Measured properties

According to lab measurements, Cr2O3 (film, bulk diffusion in oxide grown on Ni-Cr alloy, for Y, 1273 K) has a diffusion coefficient of 2.4e-17 cm²/s. In the laboratory, Ag0.9738Sn0.0262 (polycrystal, for Ag, 989 K) shows a diffusion coefficient of 1.46e-10 cm²/s. In the laboratory, Ag0.917Zn0.083 (for Zn, 1073 K) shows a diffusion coefficient of 7e-09 cm²/s. According to lab measurements, Si (for Li, 1073 K) has a diffusion coefficient of 2e-06 cm²/s. In the laboratory, Fe (initial concentration 0-1.2 at% W, for W, 1603 K) shows a diffusion coefficient of 2.4e-09 cm²/s. In the laboratory, GaAs (gallium sulfide and arsenic source Z (10:1), low arsenic pressure, for S, 1133 K) shows a diffusion coefficient of 2e-13 cm²/s. In the laboratory, Ni0.475Al0.525 (Pm-3m, B2, for Co, 1423 K) shows a diffusion coefficient of 1e-11 cm²/s.